Measured properties

compound, source, heat capacity [J/(mol K)]
FeO (298 K), measured, 50
"AlPO4(H2O)2 (variscite, 298 K)", measured, 166
"Ag (mean over temperature range, 288 to 373 K)", measured, 25
"SiO2 (amorphous, fused silica, 300 K)", measured, 48
"PbO (litharge, natural mineral, 293 K)", measured, 47
"Se (gray, 298 K)", measured, 25
"As2O3 (cubic (arsenolite), 298 K)", measured, 96
"Au (Fm-3m, fcc)", measured, 25